Values from experiment

Task: give the experimental result for CrB2 (load 0.5 N, 298 K).
Answer: microindentation hardness 20.6 GPa

Task: give the experimental result for W2B5 (load 0.3 N, 298 K).
Answer: microindentation hardness 26.1 GPa

Task: give the experimental result for YbB6 (load 1.0 N, 298 K).
Answer: microindentation hardness 26.1 GPa

Task: give the experimental result for Hf0.2Zr0.2Ta0.2Nb0.2Ti0.2C (ceramic, load 9.8 N).
Answer: microindentation hardness 17.1 GPa

Task: give the experimental result for HfO2 (monoclinic).
Answer: microindentation hardness 9 GPa

Q: What microindentation hardness has been measured for RhB1.1 (load 0.5 N, 298 K)?
A: 11.9 GPa.